Experiments find that Ni0.154Pd0.846 (chemical interdiffusion, for Ni, 900 to 1200 K) has an activation energy of diffusion of 233.8 kJ/mol. Experiments find that Fe (α, paramagnetic region, Arrhenius fit, for Cu, 1045 to 1173 K) has an activation energy of diffusion of 275.03 kJ/mol. Experiment gives Au (for Zn, 969 to 1287 K) an activation energy of diffusion of 158.1 kJ/mol. Experiments find that Pr (polycrystal, β, for La, 1080 to 1190 K) has an activation energy of diffusion of 107.6 kJ/mol. Experiment gives SiO2 (amorphous, vitreous, molecular diffusion, for D = D0 T exp(-Q/RT), for H2) an activation energy of diffusion of 36 kJ/mol. Experiments find that Sn (β, for Sn, in the basal plane, 450 to 493 K) has an activation energy of diffusion of 97.5 kJ/mol. Experiment gives Cd (for Pb, in the basal plane, 514 to 571 K) an activation energy of diffusion of 65.8 kJ/mol. Experiments find that Ag (for Hg) has an activation energy of diffusion of 159.4 kJ/mol. Experiment gives Mg1.84Fe0.16SiO4 (olivine, tracer, at fixed oxygen fugacity, for O, along c, 1473 to 1673 K) an activation energy of diffusion of 266 kJ/mol. Experiments find that Nb (for C) has an activation energy of diffusion of 142 kJ/mol. Experiments find that W (0.04 at.% Fe, for Fe, 2200 to 2800 K) has an activation energy of diffusion of 586 kJ/mol. Experiment gives Nb0.10Zr0.90 (polycrystal, for Zr, 1473 to 1773 K) an activation energy of diffusion of 196.8 kJ/mol. Experiments find that Al2O3 (R-3c, α, single crystal and polycrystal, for Ag, 1073 to 1773 K) has an activation energy of diffusion of 331 kJ/mol. Experiment gives GaAs (F-43m, sphalerite, representative literature value, for As) an activation energy of diffusion of 310 kJ/mol. Experiments find that V (for N) has an activation energy of diffusion of 148 kJ/mol. Experiments find that Ag (chemical diffusion, 0-2 at.% Cu, for Cu, 1023 to 1073 K) has an activation energy of diffusion of 183.8 kJ/mol. Experiment gives Pt (Fm-3m, fcc, for H) an activation energy of diffusion of 24.7 kJ/mol. Experiment gives Sc (polycrystal, for C, 1273 to 1573 K) an activation energy of diffusion of 205 kJ/mol. Experiment gives TiO2 (P42/mnm, rutile, diffusion of water, for H2O) an activation energy of diffusion of 300 kJ/mol. Experiment gives Fe (γ (fcc), for H) an activation energy of diffusion of 42 kJ/mol. Experiment gives Pr (Im-3m, β, bcc, at the melting temperature, for Pr) an activation energy of diffusion of 124 kJ/mol. Experiment gives Ni (low-energy term of two-exponential fit, for Ni, 879 to 1673 K) an activation energy of diffusion of 276.7 kJ/mol. Experiment gives Fe0.98Ti0.02 (polycrystal, for Fe, 1173 to 1473 K) an activation energy of diffusion of 242 kJ/mol. Experiments find that Hf (P63/mmc, α, hcp, for Hf, along c) has an activation energy of diffusion of 370 kJ/mol.